{"formula": "Y1.2Gd1.8Fe5O12 (garnet)", "source": "measured", "static permittivity": 13}
{"formula": "HfO2 (film, ALD at 300 C, 28 nm, at 1 MHz)", "source": "measured", "static permittivity": 11.7}
{"formula": "BeO (ceramic, 98% BeO, microwave)", "source": "measured", "static permittivity": 6.3}
{"formula": "Yb2BaCu0.25Zn0.75O5 (ceramic, at microwave frequency)", "source": "measured", "static permittivity": 14.9}